Laboratory data

According to lab measurements, Lu (cph) has a unit cell of a = 3.5 Å.
According to lab measurements, TaCo2 (α, hexagonal) has a unit cell of a = 4.797 Å, c = 7.827 Å.
In the laboratory, Fe2Ti (hP12) shows a unit cell of a = 4.76 Å.
According to lab measurements, (NH4)3NbOF6 (Fm-3m, cubic) has a unit cell of a = 9.31 Å.
According to lab measurements, Ta5Mn79Si16 (R-3, R-phase, approximate composition, hexagonal axes) has a unit cell of a = 10.86 Å, c = 19.19 Å.
In the laboratory, CuAl2 (I4/mcm, tetragonal) shows a unit cell of a = 6.052 Å, c = 4.878 Å.
In the laboratory, LaMnO3 (orthorhombic, GdFeO3 type, Pnma setting, 0.02% Mn4+) shows a unit cell of a = 5.72 Å, b = 7.699 Å, c = 5.54 Å.
In the laboratory, Rb2Pd3S4 (monoclinic, Cs2Pd3S4 type) shows a unit cell of a = 6.224 Å, b = 13.32 Å, c = 6.117 Å.
According to lab measurements, InP (zincblende, 300 K) has a unit cell of a = 5.869 Å.
In the laboratory, Ca5(PO4)3F (fluorapatite, natural Durango crystal, minor Cl and rare earths) shows a unit cell of a = 9.39 Å, c = 6.88 Å.
In the laboratory, Li2ZnI4 (powder, olivine type) shows a unit cell of a = 14.803 Å, b = 8.56 Å, c = 7.012 Å.
In the laboratory, PtSn4 (oC20) shows a unit cell of a = 6.397 Å, b = 6.426 Å, c = 11.38 Å.
According to lab measurements, HgBa2Ca2Cu3O8 (Hg-1223, underdoped, weak intergrowths, 293 K) has a unit cell of c = 15.72 Å.
In the laboratory, FeO (Fm-3m, rock-salt, cubic, stoichiometric FeO, 300 K) shows a unit cell of a = 4.323 Å.
In the laboratory, ErVB4 (YCrB4 type, 298 K) shows a unit cell of b = 11.55 Å.
In the laboratory, CdInSe2 (tetragonal (β)) shows a unit cell of a = 12.152 Å, c = 7.14 Å.